Task: give the experimental result for SiC (ceramic, α, 137.3 N load, single indentation, little cracking, pressureless sintered).
Answer: Knoop hardness 14.8 GPa

Task: give the experimental result for LaB6 ((100) face, load 490 mN, along [010]).
Answer: Knoop hardness 24.03 GPa

Q: What Knoop hardness has been measured for C (Fd-3m, diamond, minimum over indenter orientations and crystal faces)?
A: 69 GPa.

Q: What Knoop hardness has been measured for BeO (polycrystal, load 0.981 N, grain size 20-50 um, density 2900 kg/m3, before irradiation)?
A: 10.8 GPa.

Task: give the experimental result for SiC (ceramic, 1.65 wt% Al additive, hot pressed 2000 C, mixed polytypes).
Answer: Knoop hardness 19.7 GPa

Task: give the experimental result for SiC (ceramic, 1000 g load, mixed 4H/6H, powder with 0.22 wt% O).
Answer: Knoop hardness 21.98 GPa

Q: What Knoop hardness has been measured for C (Fd-3m, diamond, synthetic diamond)?
A: 70 GPa.

Task: give the experimental result for SiC (ceramic, 100 g load, mixed 4H/6H, powder with 0.22 wt% O).
Answer: Knoop hardness 30.11 GPa

Q: What Knoop hardness has been measured for MgAl2O4 (298 K)?
A: 13.8 GPa.

Q: What Knoop hardness has been measured for Ge?
A: 8.3 GPa.

Task: give the experimental result for SiC (ceramic, load 9.81 N, hot pressed, grade SiC-N).
Answer: Knoop hardness 20.2 GPa

Task: give the experimental result for Si3N4 (ceramic, 3 N load).
Answer: Knoop hardness 15 GPa